The band gap is 0 eV for PrNi5, 0 eV for Bi2Pt, 0 eV for LaPt2Ge2 and 0 eV for platinum monosilicide.